As measured, KNO3 (orthorhombic, small-signal, along a, 298 K) is found to have a static permittivity of 5.